Experimental results

Q: What zone-centre LO phonon has been measured for InSb (300 K)?
A: 24 meV.

Task: give the experimental result for NaCl (300 K).
Answer: zone-centre LO phonon 33 meV